{"formula": "CsMnF4(H2O)2 (C2/c, monoclinic, C2/c, for Mn-O)", "source": "experimental", "bond length [Å]": 2.211}
{"formula": "KSnF3 (mean of three-coordinate Sn bonds, for Sn-F)", "source": "experimental", "bond length [Å]": 2.11}
{"formula": "K2ReCl6 (Fm-3m, J1_1 type, for K-Cl)", "source": "experimental", "bond length [Å]": 3.479}
{"formula": "SrO (for Sr-O)", "source": "experimental", "bond length [Å]": 2.59}
{"formula": "SrAg (Pnma, orthorhombic, for Ag-Ag)", "source": "experimental", "bond length [Å]": 2.92}
{"formula": "RbNiF3 (hexagonal BaTiO3 type, Rb(II) site, mean of 12 neighbours, for Rb-F)", "source": "experimental", "bond length [Å]": 2.9}
{"formula": "CuO (short equatorial bonds of elongated CuO6 octahedron, for Cu-O)", "source": "experimental", "bond length [Å]": 1.95}
{"formula": "PtS (for Pt-S)", "source": "experimental", "bond length [Å]": 2.32}
{"formula": "TiSe2 (1T, for Ti-Se)", "source": "experimental", "bond length [Å]": 2.53}
{"formula": "Fe80B20 (amorphous, mean first-neighbour distance, for Fe-Fe)", "source": "experimental", "bond length [Å]": 2.57}
{"formula": "NaI(H2O)2 (P-1, shortest Na-I, for Na-I)", "source": "experimental", "bond length [Å]": 3.21}
{"formula": "EuH(SeO4)2 (mean, O is hydrogen-bond acceptor, for Se-O)", "source": "experimental", "bond length [Å]": 1.63}
{"formula": "P (P2/c, Hittorf (violet), mean bond length within layers, for P-P)", "source": "experimental", "bond length [Å]": 2.219}
{"formula": "Hg2(ClO4)2(H2O)4 (for Hg-Hg)", "source": "experimental", "bond length [Å]": 2.5}
{"formula": "VOF3 (shorter of the listed distances for this pair, for V-F)", "source": "experimental", "bond length [Å]": 1.76}
{"formula": "SeO2 (bridging oxygen in chain, for Se-O)", "source": "experimental", "bond length [Å]": 1.78}
{"formula": "Mg2SiO4 (Pnma, forsterite, Mg2-O3, two shorter bonds, for Mg-O)", "source": "experimental", "bond length [Å]": 2.064}
{"formula": "CaMgSi2O6 (C2/c, diopside, Mg-O(1) bond, longer pair, for Mg-O)", "source": "experimental", "bond length [Å]": 2.12}
{"formula": "Cd0.74Zn1.76Fe(P2O7)2 (C2221, mean of six, Zn3 site, for Zn-O)", "source": "experimental", "bond length [Å]": 2.117}
{"formula": "CaAl2Si2O7(OH)2(H2O) (Cmcm, lawsonite, mean, octahedron, for Al-O)", "source": "experimental", "bond length [Å]": 1.913}
{"formula": "Ca9Si6O18(OH)6(H2O)8 (jennite, average over Ca coordination polyhedra, for Ca-O)", "source": "experimental", "bond length [Å]": 2.412}
{"formula": "La5Si2BO13 (P63/m, apatite-related, La in M(2) site to O(4) column site, for La-O)", "source": "experimental", "bond length [Å]": 2.303}
{"formula": "Ni2SiO4 (gamma, mean of six cation-oxygen distances in octahedral site, for Ni-O)", "source": "experimental", "bond length [Å]": 2.063}
{"formula": "Zn3(BO3)2 (C2/c, monoclinic, Zn(3)-O(5), second bond, for Zn-O)", "source": "experimental", "bond length [Å]": 1.977}
{"formula": "PtSe2 (CdX2 type (layered), for Pt-Se)", "source": "experimental", "bond length [Å]": 2.513}
{"formula": "HoBa2Cu3O7 (Pmmm, orthorhombic, Cu(1)-O(1) bond, for Cu-O)", "source": "experimental", "bond length [Å]": 1.851}
{"formula": "CrSb2 (Pnnm, marcasite, for Sb-Sb)", "source": "experimental", "bond length [Å]": 2.84}
{"formula": "Sb2S3 (stibnite, for Sb-S)", "source": "experimental", "bond length [Å]": 2.49}
{"formula": "HgSb4S8 (livingstonite, shortest bond, second Sb site, for Sb-S)", "source": "experimental", "bond length [Å]": 2.44}
{"formula": "ThN (Fm-3m, NaCl type (B1), for Th-N)", "source": "experimental", "bond length [Å]": 2.583}
{"formula": "MnCaSi2O6 (bustamite, Mn(1) site, shortest in octahedron, for Mn-O)", "source": "experimental", "bond length [Å]": 2.041}
{"formula": "TlF (Pma2, orthorhombic, distorted NaCl type, mean of four nearest neighbours, for Tl-F)", "source": "experimental", "bond length [Å]": 2.58}